Measured properties

composition, source, unit cell
"AgInS2 (I-42d, chalcopyrite)", lab-measured, a = 5.87 Å
"KAlSiO4 (kaliophilite, synthetic, 298 K)", lab-measured, "a = 5.18 Å, c = 8.56 Å"
Nb3Al (Pm-3n), lab-measured, a = 5.2 Å
Bi2O3 (α), lab-measured, "a = 5.85 Å, b = 8.17 Å, c = 7.5 Å"
"Li2MnSnS4 (α, orthorhombic)", lab-measured, "a = 13.7 Å, b = 8 Å, c = 6.42 Å"
Mo2C (hexagonal), lab-measured, "a = 3 Å, c = 4.7 Å"
CuN3 (I41/a), lab-measured, "a = 8.65 Å, c = 5.59 Å"
"La0.6Ca0.4CoO3 (Pm-3m, powder, cubic perovskite)", lab-measured, a = 3.82 Å
AgGaS2, lab-measured, a = 5.76 Å
Tb(OH)2Cl (1s monoclinic), lab-measured, a = 6.15 Å
KCaPO4 (hexagonal), lab-measured, "a = 10.62 Å, c = 5.85 Å"
"La0.35Pr0.35Ca0.3MnO3 (film, tetragonally distorted perovskite, perovskite subcell (a/2), strained 60 nm film on LaAlO3)", lab-measured, a = 3.85 Å
"W3O (Pm-3n, A15, electrolytic, formerly called β-W)", lab-measured, a = 5.05 Å
"TmMo6S8 (R-3, rhombohedral, hexagonal axes)", lab-measured, "a = 9.1 Å, c = 11.2 Å"
Cu11(VO4)6O2 (fingerite), lab-measured, "a = 8.16 Å, b = 8.27 Å, c = 8.04 Å"
LaCu0.56Sn2 (CeNiSi2 type), lab-measured, "a = 4.53 Å, b = 18.34 Å, c = 4.46 Å"